{"formula": "SiO2 (amorphous, film, CVD from TEOS at 700 C)", "source": "measured", "refractive index": 1.46}
{"formula": "HgO (at 589 nm, montroydite, orthorhombic, greatest principal value)", "source": "measured", "refractive index": 2.65}
{"formula": "SnO2 (at 589 nm, cassiterite, in the basal plane)", "source": "measured", "refractive index": 2.0006}
{"formula": "ZnTe (F-43m, at 5300 nm, zincblende)", "source": "measured", "refractive index": 2.7}
{"formula": "KAlSiO4 (at 589 nm, middle principal value)", "source": "measured", "refractive index": 1.54}
{"formula": "SiC (α)", "source": "measured", "refractive index": 2.69}
{"formula": "Y2O3 (at 589 nm, 7-coordinate polymorph)", "source": "measured", "refractive index": 1.97}
{"formula": "PbFCl (P4/nmm, at 425 nm, matlockite, in the basal plane)", "source": "measured", "refractive index": 2.24}
{"formula": "As2S3 (amorphous, at 644 nm, 298 K)", "source": "measured", "refractive index": 2.5976}
{"formula": "ZrSiO4 (at 589 nm, zircon, mean of principal indices)", "source": "measured", "refractive index": 1.952}
{"formula": "AgFe3(SO4)2(OH)6 (at 589 nm, argentojarosite)", "source": "measured", "refractive index": 1.8895}
{"formula": "CuI (at 632 nm)", "source": "measured", "refractive index": 2.32}